Energy gap
- CdO: 0.84 eV
- MoO3: 3.0 eV